According to lab measurements, SiC (P63mc, 8H, exciton energy gap, at 4.2 or 6 K) has a band gap of 2.8 eV.
In the laboratory, Te (trigonal, 4.2 K) shows a band gap of 0.34 eV.
In the laboratory, CuFeS2 (I-42d, chalcopyrite, natural sample, 298 K) shows a band gap of 0.6 eV.
In the laboratory, ZnTe (direct, at zone centre, estimated for 0 K, 0 K) shows a band gap of 2.39 eV.
In the laboratory, CdTe (direct) shows a band gap of 1.61 eV.
According to lab measurements, GaP (indirect, at 0 or 4 K, 4 K) has a band gap of 2.2 eV.
In the laboratory, Al0.0909Ga0.9091N (P63mc, film, wurtzite, from near-band-edge emission peak, n-type unintentionally doped, on sapphire, micro-photoluminescence, 298 K) shows a band gap of 3.65 eV.
In the laboratory, Te (298 K) shows a band gap of 0.34 eV.